{"formula": "KOH", "source": "lab-measured", "heat of fusion [kJ/mol]": 8}
{"formula": "Hg (solid)", "source": "lab-measured", "heat of fusion [kJ/mol]": 2.38}
{"formula": "Co", "source": "lab-measured", "heat of fusion [kJ/mol]": 17.17}
{"formula": "Mg3Bi2", "source": "lab-measured", "heat of fusion [kJ/mol]": 91.5}
{"formula": "Ca3B2O6", "source": "lab-measured", "heat of fusion [kJ/mol]": 144.3}
{"formula": "Pb2Bi2Te5", "source": "lab-measured", "heat of fusion [kJ/mol]": 185}
{"formula": "Li2SO4", "source": "lab-measured", "heat of fusion [kJ/mol]": 9}
{"formula": "Ti3O5 (B (high-temperature solid))", "source": "lab-measured", "heat of fusion [kJ/mol]": 138.07}
{"formula": "N2 (solid)", "source": "lab-measured", "heat of fusion [kJ/mol]": 0.8}
{"formula": "Cd", "source": "lab-measured", "heat of fusion [kJ/mol]": 5.782}
{"formula": "CaH2 (β)", "source": "lab-measured", "heat of fusion [kJ/mol]": 22}
{"formula": "WO3", "source": "lab-measured", "heat of fusion [kJ/mol]": 73.48}